For LiGaSiS4, E_g = 4.11 eV.

Consider LiInS2, which has a bandgap of 3.57 eV.

Take the bandgap of TaS3 to be about 0.14 eV.

Li2CoSnS4 exhibits a bandgap of 2.42 eV.

Li2SrSnS4 has a bandgap of 3.1 eV.

Take the bandgap of Cs2Hg3S4 to be approximately 2.81 eV.

With a bandgap of around 1.65 eV, EuS is a semiconductor.

Consider Mn0.5Cd0.5S, which has a bandgap of around 2.24 eV.

CuFeS2's bandgap is 0.53 eV.

For Nd4(GeS4)3, the bandgap is approximately 2.62 eV.